Ytterbium nickel borocarbide is a metallic conductor, and has no band gap.

How wide is the band gap in ytterbia? It's 4.9 eV.